Experimental results

| formula | Curie-Weiss temperature [K], lab-measured |
|---|---|
| Fe0.00175Cu0.99825 (Curie-Weiss fit at high temperature) | -3.6 |
| Cs2NaNdCl6 (fit 15-70 K) | -10.4 |
| CuS (fit below 100 K) | -25 |
| Gd2O2SO4 (powder) | -5 |
| GdAg (amorphous) | 130 |
| HoNi2B2C (along c) | -33.5 |
| DyNiSi3 | -27 |
| PuPt2 (Fd-3m, cubic Laves phase (MgCu2 type)) | 6 |
| BaV10O15 | -1156 |
| ZnCr2O4 (Fd-3m) | -392 |
| EuCl2 (orthorhombic) | 0 |
| USn3 (Curie-Weiss fit 50-280 K) | -70 |
| YbMnO3 (hexagonal, sample from nitric acid solution, Honda-Owen corrected) | -200 |
| La0.8Mg0.2MnO3 (Curie-Weiss fit to high-temperature susceptibility, phase-separated state) | 150 |
| TbH2 (polycrystal) | -6 |
| CuCr2Se3Br (Fd-3m, spinel) | 345 |